Measured properties

Experiment gives TbCoO3 (Pnma, for Tb, 1.5 K) an ordered moment of 8 μB. Experiments find that FeNi3 (for Ni) has an ordered moment of 0.62 μB. Experiments find that Mn2Sb (Cu2Sb type, Mn I site, antiparallel to Mn II, for Mn) has an ordered moment of 2.13 μB. Experiments find that MnAl2O4 (Fd-3m, spinel, for Mn) has an ordered moment of 3.7 μB. Experiments find that TbPd2Si2 (for Tb) has an ordered moment of 9.3 μB. Experiments find that NiSO4 (for Ni) has an ordered moment of 2.1 μB. Experiment gives DyCo2Ge2 (for Dy) an ordered moment of 9.5 μB. Experiment gives NiFe2O4 (Fd-3m, inverse spinel, tetrahedral A site, for Fe) an ordered moment of 4.86 μB. Experiments find that ErVO3 (distorted perovskite, for V, 4.2 K) has an ordered moment of 1.2 μB. Experiment gives MgCu2O3 (for Cu) an ordered moment of 0.32 μB. Experiment gives CoO (Fm-3m, rock salt, for Co) an ordered moment of 3.7 μB. Experiment gives DyNi2B2C (for Dy, 1.7 K) an ordered moment of 8.47 μB.